Values from experiment

compound	transverse speed of sound (experimental) [km/s]
MnSi (polarised along [1-10], along [110], 6.5 K)	4.5
Mg0.85Fe0.15SiO3 (orthopyroxene, displacement along [100], along [001])	4.8
SiC (approximate)	7.3
Ge (along [110], 300 K)	3.5
C (cubic, quasi-isotropic, 298 K)	12
Co (polycrystal, fcc + hcp, cast, mixed 33% fcc and 67% hcp)	3
C60 (3D-polymerized fullerite, ultrahard, quenched after synthesis at 13 GPa and 1670 K)	7.2
MgSiO3 (Pnma, perovskite, 298 K)	6.6
Nd	1.4
Li (cubic, 0 K)	2.7
Ni (polycrystal)	3
Au (polarized along [1-10], along [110], 293 K)	0.87
SrF2 (Hill average of single-crystal elastic constants, 300 K)	2.8
GaSb	2.5
TiO2 (P42/mnm, rutile, polarised along [010], along [100], 293 K)	6.8
Cu (Fm-3m, polycrystal, fcc)	2.3